Experimental results

compound & method & work function [eV] \\
\hline
Zr0.8U0.2C (apparent (Richardson) work function, hot-pressed sample) & experiment & 3.1 \\
Ru (mean of literature values, surface cleanliness less certain) & experiment & 4.52 \\
Fe (α, Richardson work function, not temperature-corrected) & experiment & 4.48 \\
Ni ((111) face) & experiment & 5.35 \\
PrB6 (extrapolated to 0 K; increases linearly with temperature) & experiment & 3.46 \\
W (film, relative to Ag standard at 4.33 eV) & experiment & 4.5 \\
Ni (fcc) & experiment & 5.01 \\
Ge & experiment & 4.76 \\
Tl & experiment & 3.95 \\
Au (given as Fermi level depth below vacuum) & experiment & 5.1 \\
W ((025) face) & experiment & 4.55 \\
Mo (old data) & experiment & 4.33 \\
Mo ((110) face, bcc) & experiment & 5 \\
Ir (fcc) & experiment & 5.27 \\
Ag ((111) face, fcc) & experiment & 4.56 \\
Ir (film, approximate) & experiment & 5.3 \\
ZrSi2 & experiment & 4.57 \\
Ir & experiment & 5.3 \\
K (film, thick bulk-like film on Ru(001)) & experiment & 2.26 \\
C (monolayer, graphene) & experiment & 4.42 \\
Ni & experiment & 5 \\
ZrC (thermionic cathode material) & experiment & 3.39 \\
SrO (film, coating on metal, extrapolated to 0 K from linear high-temperature fit) & experiment & 1.6 \\
Re & experiment & 4.7 \\
ZrC (1400 K) & experiment & 3.53 \\
Ni ((100) face, fcc) & experiment & 5.22 \\
Fe (polycrystal, γ, from Richardson plot) & experiment & 4.21 \\
Ba (Im-3m, bcc) & experiment & 2.5 \\
Zn0.45In0.88Sn0.66O3 (film) & experiment & 6.1 \\
Bi & experiment & 4.22 \\
W (most close-packed face) & experiment & 5.3 \\
Pt ((011) face, clean surface) & experiment & 5.5 \\